Measured properties

Cu (Fm-3m, fcc) by measurement -> Young's modulus 122.5 GPa
Al2O3 (ceramic, alumina, 298 K) by measurement -> Young's modulus 340 GPa
Si (float-zone, doped with 2e15 cm-3 nitrogen, 298 K) by measurement -> Young's modulus 182 GPa
CdTe (literature aggregate value) by measurement -> Young's modulus 38.1 GPa
Pt by measurement -> Young's modulus 174 GPa
Gd (293 K) by measurement -> Young's modulus 56.1 GPa
Cu by measurement -> Young's modulus 122.5 GPa
C (amorphous, vitreous (glassy) carbon, as carbonized, density 1.54 g/cm3 with closed nanopores, 298 K) by measurement -> Young's modulus 35 GPa
Pd (fcc) by measurement -> Young's modulus 119 GPa
Bi (polycrystal) by measurement -> Young's modulus 31.716 GPa
Si (diamond structure, along [100], 298 K) by measurement -> Young's modulus 130 GPa
SiC (ceramic, hot-pressed, 1640 K) by measurement -> Young's modulus 380 GPa